Experimental results

compound, source, ordered moment [μB]
"NpSn3 (Pm-3m, AuCu3 type, for Np)", lab-measured, 0.28
"UIn3 (Pm-3m, AuCu3 type, for U)", lab-measured, 1
"Y2Co14B (k2 site, for Co, 4.2 K)", lab-measured, 1.17
"ErRh4B4 (approximate; Mossbauer effect gives a larger value, for Er)", lab-measured, 5.6
"TbCo4B (1b site, for Tb, 2 K)", lab-measured, 7.7
"HoRh4B4 (polycrystal, for Ho)", lab-measured, 8.7
CeAu2Si2 (for Ce), lab-measured, 1.29
"CrS (monoclinic, for Cr)", lab-measured, 3.4